AsI₃(S₈)₃ exhibits a band gap of 2.31 eV. TlS₂ is characterized by a band gap of 1.4 eV. What is the band gap of mercury(II) sulfide? It is about 2.0 eV. For Cu₃DyS₃, Eg = 1.6 eV.